{"formula": "HgTe (F-43m, zinc blende, 77 K)", "source": "experimental", "elastic constant C11 [GPa]": 59}
{"formula": "Mg1.7Fe0.22SiH0.16O4 (Fd-3m, ringwoodite, hydrous, 1.0 wt% H2O, zero-pressure value from fit)", "source": "experimental", "elastic constant C11 [GPa]": 299}